Reported measurements

- GdNi0.75Ga1.25 (KHg2 type): unit cell (measured) a = 7.05 Å, b = 4.34 Å, c = 7.43 Å
- Ti2S3 (P63mc): unit cell (measured) a = 3.43 Å, c = 11.42 Å
- VMoO5 (P4/n): unit cell (measured) a = 6.608 Å, c = 4.265 Å
- Sc3Ni4Ge4 (Gd6Cu8Ge8 type): unit cell (measured) a = 12.91 Å, b = 6.598 Å, c = 3.908 Å
- Gd3Ga5O12 (Ia-3d, garnet, bulk): unit cell (measured) a = 12.386 Å
- Tl2Ba2Ca2Cu3O10 (Tl-2223, self-flux grown, nominal oxygen content): unit cell (measured) a = 3.85 Å
- Cu2Tb2O5 (powder, orthorhombic indexing, axis b'): unit cell (measured) b = 10.855 Å
- Na0.69Fe(Fe(CN)6)0.93 (Fm-3m, cubic, contains 18 wt% water): unit cell (measured) a = 10.22 Å
- UBe12.88Ga0.12 (powder, arc cast, nominal composition, 298 K): unit cell (measured) a = 10.262 Å
- Co0.87Fe0.13Si: unit cell (measured) a = 4.442 Å
- La0.65Pr0.35Ni3.55Co0.75Mn0.4Al0.3: unit cell (measured) a = 5.037 Å, c = 4.021 Å
- Ho10Ni9In20 (P4/nmm): unit cell (measured) a = 13.286 Å, c = 9.083 Å
- MgP4O11: unit cell (measured) b = 35.4 Å
- GeSe0.35Te0.65 (cubic, 827 K): unit cell (measured) a = 5.92 Å
- Na2Ca5(SO4)6(H2O)3 (omongwaite): unit cell (measured) a = 12.089 Å, b = 6.903 Å, c = 6.354 Å
- Cu2TeSe4 (tetragonal): unit cell (measured) a = 5.449 Å, c = 5.578 Å
- ZnPS3 (monoclinic): unit cell (measured) b = 10.23 Å
- Ag2O (cP6): unit cell (measured) a = 4.73 Å
- LiBF4(H2O) (orthorhombic): unit cell (measured) a = 5.126 Å
- UAlFe (P-62m, Fe2P type): unit cell (measured) a = 6.672 Å
- Bi8Se7 (P-3m1): unit cell (measured) a = 4.22 Å, c = 85.65 Å
- Ca9Si6O18H2(OH)8(H2O)6 (jennite, triclinic pseudocell): unit cell (measured) a = 9.96 Å, c = 21.36 Å
- PbMn0.5W0.5O3 (monoclinic perovskite, Mn(II)/W(VI) form, perovskite subcell): unit cell (measured) a = 4.063 Å, b = 4.033 Å, c = 4.063 Å
- Er2Co13Fe4 (P63/mmc, Th2Ni17 type): unit cell (measured) a = 8.325 Å, c = 8.179 Å
- YbMnO3 (hexagonal): unit cell (measured) a = 6.062 Å, c = 11.36 Å
- Al65Cu20Fe10Mn5 (one-dimensional quasicrystal, periodic direction, variant 2): unit cell (measured) a = 41.4 Å, c = 12 Å
- Bi2Te3 (powder): unit cell (measured) a = 4.394 Å, c = 30.547 Å
- UNiRu (Fd-3m, MgCu2 type): unit cell (measured) a = 7.227 Å
- SmInAu (P-62m, powder, Fe2P type): unit cell (measured) c = 4.043 Å
- YBa1.7La0.3Cu2.7Ni0.3O7.15 (powder, orthorhombic, nominal oxygen content): unit cell (measured) a = 3.824 Å, b = 3.885 Å, c = 11.653 Å
- B2.89Si (R-3m, B4C type): unit cell (measured) a = 6.319 Å, c = 12.713 Å
- Cr5Ge3 (I4/mcm, tetragonal): unit cell (measured) a = 9.413 Å, c = 4.78 Å